In the laboratory, Cu50Ti50 (amorphous, metallic glass) shows a Young's modulus of 98.6 GPa.
In the laboratory, C (polycrystal, diamond, CVD, 293 K) shows a Young's modulus of 1050 GPa.